Experimental results

According to lab measurements, ZrC (ceramic, 297 K) has a Young's modulus of 360 GPa.